Tl4CdI6 has a wider band gap (2.8 eV) than plumbous iodide (PbI2) (2.32 eV).